compound & method & thermal conductivity [W/(m K)] \\
\hline
BiCuSeO (total, undoped, 300 K) & experiment & 0.86 \\
YB48 (YB66 type, 300 K) & experiment & 2.3 \\
SiC (1273 K) & experiment & 21.4 \\
C (graphite, pyrolytic graphite, along c, 173.2 K) & experiment & 10.8 \\
Cu0.7Zn0.3 (polycrystal, 70Cu-30Zn brass) & experiment & 120 \\
NH4Cl (polycrystal, solid, pressed at 8,000 atm, 273 K) & experiment & 2.5 \\
Ba8Ga16Ge30 (Pm-3n, Type I clathrate, Czochralski-grown ingot, n-type, 300 K) & experiment & 1.8 \\
Ta (from heat flux at 100 K/cm gradient) & experiment & 58 \\